Experimental results

As measured, SiF4 is found to have a melting point of -90 °C. As measured, EuCl3 (decomposes under 1 atm Ar) is found to have a melting point of 628 °C.